When Pb (for Ag, 423 to 573 K) is measured, the activation energy of diffusion is 60.8 kJ/mol.